Measured properties

Experiment gives ((K0.6Na0.4)(Nb0.965Sb0.035)O3)0.95(BaZrO3)0.02(Bi0.5K0.5HfO3)0.03 (ceramic, at rhombohedral-tetragonal phase boundary) a piezoelectric coefficient d33 of 570 pC/N. Experiment gives Pb0.94Sr0.06Ti0.47Zr0.53O3 (ceramic) a piezoelectric coefficient d33 of 289 pC/N. Experiment gives Ba0.99Ca0.01Ti0.98Zr0.02O3 (orthorhombic-tetragonal coexistence, with 0.08 wt% Ga2O3 added) a piezoelectric coefficient d33 of 440 pC/N. Experiment gives ((K0.5Na0.5)(Nb0.935Sb0.065)O3)0.96(SrZrO3)0.04 (ceramic, 001-textured, F001 97%) a piezoelectric coefficient d33 of 620 pC/N. Experiment gives Bi0.37Pb0.63Sc0.37Ti0.63O3 (ceramic, perovskite, approximate, nanostructured, about 80 nm grains, poled at 150 C with 4 kV/mm) a piezoelectric coefficient d33 of 40 pC/N. Experiment gives Bi2WO6 (mono-domain, Z = a (polar), 298 K) a piezoelectric coefficient d33 of 27 pC/N. Experiments find that Pb(Zn0.3333Nb0.6667)0.93Ti0.07O3 ([001]-poled, multidomain, effective 4mm symmetry, 298 K) has a piezoelectric coefficient d33 of 2455 pC/N. Experiment gives Ge2Sb2Te5 (film, NaCl type, effective value from converse effect, local tip measurement) a piezoelectric coefficient d33 of 1.35 pC/N. Experiments find that Ba0.85Ca0.15Ti0.9Zr0.1O3 (ceramic, tetragonal perovskite, 0.15 wt% ZnO nanoparticles added, sintered at 1350 C) has a piezoelectric coefficient d33 of 420 pC/N. Experiment gives Ba0.95Ca0.05Ti0.91Sn0.09O3 a piezoelectric coefficient d33 of 670 pC/N. Experiment gives NaNbO3 (ceramic, orthorhombic, poled, from molten-salt powder) a piezoelectric coefficient d33 of 28 pC/N. Experiments find that (K0.5Na0.5)0.97Li0.03(Nb0.9Ta0.1)O3 (ceramic) has a piezoelectric coefficient d33 of 245 pC/N. Experiment gives Bi0.34Pb0.66Sc0.34Ti0.66O3 (tetragonal perovskite, along [001]) a piezoelectric coefficient d33 of 200 pC/N. Experiments find that Bi0.34Pb0.66Sc0.34Ti0.66O3 (film, perovskite, approximate local effective value, substrate-clamped (100)-oriented film, along [100]) has a piezoelectric coefficient d33 of 70 pC/N. Experiments find that Bi0.37135Pb0.625475Sc0.365Ti0.62865Zn0.00635O3 (ceramic, perovskite) has a piezoelectric coefficient d33 of 495 pC/N.